When NH4POS(NH2)2 is measured, the monoclinic angle β is 101.3 °.